Experimental results

When Ca4ZrGe3O12 (Ia-3d, garnet) is measured, the unit cell is a = 12.716 Å. When LiMnPO4 (olivine, Pnma setting) is measured, the unit cell is a = 10.445 Å, b = 6.102 Å, c = 4.731 Å. When Ta2Si (I4/mcm, C16) is measured, the unit cell is a = 6.142 Å, c = 5.029 Å. When NbS (P63/mmc, powder, NiAs type, with excess S) is measured, the unit cell is a = 3.32 Å, c = 6.46 Å. When IrO2 (P42/mnm, tetragonal) is measured, the unit cell is a = 4.498 Å, c = 3.154 Å. Researchers measured Na9Sb(Ge2Se6)2 (monoclinic) and found that its unit cell is a = 8.95 Å, b = 24.33 Å, c = 7.066 Å. When NH4NCO (tetragonal, 298 K) is measured, the unit cell is c = 5.57 Å. Researchers measured AuSb2 (Pa-3, aurostibite) and found that its unit cell is a = 6.646 Å.